[measured] CuBr2(NH3)6: formation enthalpy = -795 kJ/mol
[measured] ZnF2 (TiO2 type): formation enthalpy = -764 kJ/mol
[measured] UBr3Cl (298.15 K): formation enthalpy = -852 kJ/mol
[measured] Ca3MgSi2O8 (merwinite, 298 K): formation enthalpy = -4570 kJ/mol
[measured] Cs2U2O7 (298.15 K): formation enthalpy = -3230 kJ/mol
[measured] VF4 (hexagonal): formation enthalpy = -1420 kJ/mol
[measured] SiO2 (α-tridymite, 298 K): formation enthalpy = -909 kJ/mol
[measured] BeCl2 (298 K): formation enthalpy = -457 kJ/mol